## Cd (hcp, for Cd-Cd, in the basal plane)
Experimental results
bond length: 2.979 Å

## SrCl2 (Fm-3m, fluorite, for Sr-Cl)
Experimental results
bond length: 3.02 Å